Experimental results

formula	density (lab-measured) [g/cm³]
MgCO3Mg(OH)2(H2O)3	2.04
(NH4)2Fe(SO4)2(H2O)6 (monoclinic, 293 K)	1.864
CaHo2S4 (Pnma, Yb3S4 type)	5.1
Be3SiO4(OH)2(H2O) (beryllite, measured on fibrous mineral aggregate)	2.196
Tl2O	10.36
Hf (rounded to integer)	13
NaCaB5O9(H2O)5 (P21/c, probertite, calculated from X-ray cell)	2.13
Ca0.98Mn0.92Mg0.1Fe0.008SiO4 (Pnma, olivine)	3.448
Fe2SiO4 (olivine)	4.393
FeCl2 (CdCl2 type)	3.16
K6Al4Si6O20(B(OH)4)Cl (kalborsite)	2.48
Al2O3 (corundum, specific gravity, mineral, rounded)	4
CoAsS (cobaltite)	6.2
CaSO4(H2O)2 (gypsum, specific gravity, natural mineral)	2.3
SiO1.9 (amorphous, film, plasma deposited at 200 C)	2.3
NaMg3Cr5Fe(BO3)3Si6O18(OH)4 (R3m, chromdravite, calculated from cell)	3.38
BN (F-43m, cubic, zincblende, theoretical density)	3.48
ZnTe (F-43m, sphalerite)	5.668
KPdF3 (Pnma, orthorhombic, GdFeO3 type, calculated from X-ray cell)	4.4
Cu(UO2)2(PO4)2(H2O)8 (metatorbernite)	3.6
Cr3C2 (theoretical density)	6.7
(NH4)2CrO4 (Pm, monoclinic)	1.86
Sb2O3 (valentinite, 298 K)	5.829
YbB6 (X-ray density, nominal MB6)	5.538